compound & method & linear thermal expansion coefficient [10⁻⁶/K] \\
\hline
Lu2W3O12 (intrinsic (lattice) expansion, axis average) & experiment & -6.8 \\
Cu (listed at 100 °C, possibly mean from 0 °C, 373 K) & experiment & 16.7 \\